Experiments find that Cu0.8Zn0.2 (red brass) has a linear thermal expansion coefficient of 19.1 10⁻⁶/K.
Experiment gives Y3Al5O12 (673 K) a linear thermal expansion coefficient of 6.6 10⁻⁶/K.
Experiment gives YAlO3 (orthorhombic, along principal axis 2) a linear thermal expansion coefficient of 4.3 10⁻⁶/K.
Experiments find that SiO2 (amorphous, mean, from total elongation 0-1000 °C, 273 to 1273 K) has a linear thermal expansion coefficient of 0.54 10⁻⁶/K.
Experiment gives As2O3 (313 K) a linear thermal expansion coefficient of 41.26 10⁻⁶/K.
Experiment gives GaAs (zinc blende) a linear thermal expansion coefficient of 6.68 10⁻⁶/K.
Experiments find that La (polycrystal, double hcp, 100 K) has a linear thermal expansion coefficient of 3.5 10⁻⁶/K.
Experiment gives FeS2 (320 K) a linear thermal expansion coefficient of 8.9 10⁻⁶/K.
Experiments find that Ti (α, 298 to 773 K) has a linear thermal expansion coefficient of 10.5 10⁻⁶/K.
Experiments find that HfO2 (ceramic, monoclinic, mean up to the stated temperature) has a linear thermal expansion coefficient of 5.8 10⁻⁶/K.
Experiments find that CsI (123 K) has a linear thermal expansion coefficient of 42.2 10⁻⁶/K.
Experiment gives TiO1.97 (tetragonal, oxygen-deficient, average over crystal axes) a linear thermal expansion coefficient of 8 10⁻⁶/K.
Experiment gives KGd(WO4)2 (Yb-doped, along optical indicatrix axis, along Ng) a linear thermal expansion coefficient of 17 10⁻⁶/K.
Experiment gives Al2TiO5 (pseudobrookite, Cmcm setting, along b, 293 to 793 K) a linear thermal expansion coefficient of 10.3 10⁻⁶/K.
Experiment gives ZnS (F-43m, zincblende, 300 K) a linear thermal expansion coefficient of 6.8 10⁻⁶/K.
Experiments find that (Nd0.2Sm0.2Eu0.2Y0.2Yb0.2)4Al2O9 (cuspidine, 300 to 1473 K) has a linear thermal expansion coefficient of 6.96 10⁻⁶/K.
Experiments find that Nb (mean coefficient, 291 to 573 K) has a linear thermal expansion coefficient of 7.31 10⁻⁶/K.
Experiments find that Al2O3 (film, gamma, flame-sprayed coating, 98.6% pure, 8% porosity, 294 to 1505 K) has a linear thermal expansion coefficient of 7.38 10⁻⁶/K.
Experiments find that Al6Si2O13 (mullite, 71.2% Al2O3, 28.6% SiO2, along a, 573 to 1173 K) has a linear thermal expansion coefficient of 3.9 10⁻⁶/K.
Experiment gives NaClO3 (P213, 298 K) a linear thermal expansion coefficient of 41.1 10⁻⁶/K.
Experiments find that AlN (ceramic, 773 to 1273 K) has a linear thermal expansion coefficient of 6.9 10⁻⁶/K.
Experiment gives PrSn3 (200 K) a linear thermal expansion coefficient of 17.5 10⁻⁶/K.
Experiments find that B4C has a linear thermal expansion coefficient of 5.13 10⁻⁶/K.
Experiment gives CuInSe2 (I-42d, chalcopyrite, along c) a linear thermal expansion coefficient of 8.6 10⁻⁶/K.
Experiments find that Mo (bcc, 293 to 1873 K) has a linear thermal expansion coefficient of 6.65 10⁻⁶/K.
Experiment gives GaN (P63mc, wurtzite, along c, 300 K) a linear thermal expansion coefficient of 3.34 10⁻⁶/K.
Experiment gives SrHfO3 (ceramic, orthorhombic perovskite, average over axes, 300 to 1100 K) a linear thermal expansion coefficient of 11.3 10⁻⁶/K.
Experiment gives Os (along c, 773 K) a linear thermal expansion coefficient of 8.3 10⁻⁶/K.
Experiment gives BiIn (along a, 300 K) a linear thermal expansion coefficient of 60 10⁻⁶/K.
Experiments find that AgGaS2 (along c, 298 to 973 K) has a linear thermal expansion coefficient of -16.7 10⁻⁶/K.
Experiment gives NaI (20 K) a linear thermal expansion coefficient of 4.9 10⁻⁶/K.
Experiments find that Mg (polycrystal, extruded rod, 323 to 673 K) has a linear thermal expansion coefficient of 26.8 10⁻⁶/K.